Measured properties

[measured] Cr3C2 (orthorhombic): heat capacity = 95.5 J/(mol K)
[measured] Hf (P63/mmc, hcp): heat capacity = 26.27 J/(mol K)
[measured] SrCO3 (mean over range, 281 to 371 K): heat capacity = 91.1 J/(mol K)
[measured] ZnSO4(H2O) (C2/c, 298 K): heat capacity = 153.6 J/(mol K)
[measured] Bi4Ge3O12 (I-43d, eulytine, 300 K): heat capacity = 374 J/(mol K)
[measured] V (300 K): heat capacity = 24.9 J/(mol K)
[measured] Cu (ETP copper C11000): heat capacity = 24.5 J/(mol K)
[measured] SrF2 (295 K): heat capacity = 69.9 J/(mol K)
[measured] Fe2O3 (R-3c, α-Al2O3 type (trigonal), 298 K): heat capacity = 104.2 J/(mol K)
[measured] Al (from polynomial fit to data, 298 K): heat capacity = 23.673 J/(mol K)
[measured] CaCO3 (marble (calcite), 298 K): heat capacity = 81.9 J/(mol K)
[measured] SiO2 (amorphous, fused silica, Corning 7940): heat capacity = 44.4 J/(mol K)
[measured] ZnS (F-43m, sphalerite, 298 K): heat capacity = 45.4 J/(mol K)
[measured] Na: heat capacity = 28.38 J/(mol K)
[measured] CrN (Fm-3m, rock salt): heat capacity = 52.4 J/(mol K)
[measured] Be (hexagonal, 298 K): heat capacity = 16.45 J/(mol K)
[measured] Dy (hexagonal): heat capacity = 27.6 J/(mol K)
[measured] Nd2O3 (hexagonal): heat capacity = 111 J/(mol K)
[measured] Zn2SiO4 (R-3, phenakite type): heat capacity = 123.4 J/(mol K)
[measured] Al (fcc, 298 K): heat capacity = 24.3 J/(mol K)
[measured] Fe3O4 (Fd-3m, magnetite, 298.15 K): heat capacity = 147.24 J/(mol K)
[measured] Be: heat capacity = 16.94 J/(mol K)
[measured] Pr0.65Sr0.35MnO3 (at the Curie temperature, includes magnetic peak, 295 K): heat capacity = 130 J/(mol K)
[measured] CaCO3 (Pnma, aragonite, 298 K): heat capacity = 82.3 J/(mol K)
[measured] Rh (Fm-3m, fcc, 273 K): heat capacity = 25.36 J/(mol K)
[measured] V (mean over range, 273 to 373 K): heat capacity = 25.36 J/(mol K)
[measured] Na (298 K): heat capacity = 28.41 J/(mol K)
[measured] CaZrO3 (300 K): heat capacity = 99.2 J/(mol K)
[measured] Al (average specific heat of solid): heat capacity = 24.3 J/(mol K)
[measured] Ag (Fm-3m, fcc, 298 K): heat capacity = 25.4 J/(mol K)
[measured] Si3N4 (ceramic, commercial dense grade): heat capacity = 95.2 J/(mol K)
[measured] K2B6O10 (298.15 K): heat capacity = 261.92 J/(mol K)